Yttrium hypocarbide (Y₂C) is a metallic conductor, and has no band gap.

Lutetium sesquicarbide (Lu₂C₃) has a band gap of 0 eV. It is a metal.

Diyttrium tricarbide (Y₂C₃) has a band gap of 0 eV. It is a metal.

The band gap of MoC0.5B0.5 is 0 eV, as it is metallic.